Reported measurements

- LiIn2Ba3N0.83 (cubic): unit cell (experimental) a = 14.913 Å